{"formula": "Ti4AlN3 (MAX phase)", "source": "experimental", "unit cell": "a = 2.98 Å, c = 23.37 Å"}
{"formula": "EuPr2S4 (I-43d, Th3P4 type)", "source": "experimental", "unit cell": "a = 8.642 Å"}